- Fe0.47Rh0.53 (Pm-3m, powder, ordered CsCl type, approximate; ferromagnetic state above 60 C, for Rh): ordered moment (lab-measured) 0.6 μB
- La2CuO4 (powder, orthorhombic, heat-treated 950 C, TN 250 K, for Cu): ordered moment (lab-measured) 0.4 μB
- Mn4N (perovskite type, Mn(f) site, antiparallel to Mn(e), for Mn): ordered moment (lab-measured) 0.9 μB
- ErFe2Ni (powder, Er 3a site, 38 deg from c, for Er, 300 K): ordered moment (lab-measured) 2.9 μB
- FeSn (P6/mmm, B35, for Fe, 77 K): ordered moment (lab-measured) 1.5 μB
- TiFe0.45Co0.55 (average on the (Fe,Co) sublattice, for Fe,Co): ordered moment (lab-measured) 0.15 μB
- Cr (bcc, maximum amplitude of spin-density wave, low temperature, for Cr): ordered moment (lab-measured) 0.59 μB
- Sr2Fe0.92V0.08MoO6 (I4/m, powder, tetragonal double perovskite, Fe site with antisite Mo, moments refined along [110], for Fe, 300 K): ordered moment (lab-measured) 1.4 μB
- NdNiO3 (Pnma, perovskite, approximate value, for Ni): ordered moment (lab-measured) 0.9 μB
- CrN (low-temperature distorted phase, for Cr, 4.2 K): ordered moment (lab-measured) 2.4 μB
- Li2CuO2 (very low temperature, for Cu): ordered moment (lab-measured) 0.92 μB
- Na2IrO3 (zigzag order, for Ir): ordered moment (lab-measured) 0.22 μB
- YBa2Cu3O6.15 (for Cu): ordered moment (lab-measured) 0.64 μB
- YBa2Cu2.97Fe0.03O6.2 (saturation, M1 site (Cu1 chains), site average with Fe, for Cu): ordered moment (lab-measured) 0.04 μB
- AmFe2 (for Am): ordered moment (lab-measured) 0.6 μB
- MnPd3 (I4/mmm, tetragonal, for Mn, 77 K): ordered moment (lab-measured) 4.1 μB
- Er6Mn23 (Fm-3m, Th6Mn23 type, 32f1 site, for Mn, 300 K): ordered moment (lab-measured) 1.2 μB
- YbTiO3 (for Yb): ordered moment (lab-measured) 1.7 μB
- MnAl2O4 (spinel, tetrahedral site, inversion 0.042, not corrected for inversion, for Mn, 4.2 K): ordered moment (lab-measured) 3.6 μB
- UPTe (I4/mmm, UGeTe type, for U): ordered moment (lab-measured) 1.4 μB
- Y2Co14B (k2 site, for Co, 4.2 K): ordered moment (lab-measured) 1.2 μB
- Y2Co14B (site 4c, for Co): ordered moment (lab-measured) 1.5 μB
- NpC (NaCl type, for Np): ordered moment (lab-measured) 2.1 μB
- CoSO4 (Pnma, β, for Co, 4.2 K): ordered moment (lab-measured) 3.8 μB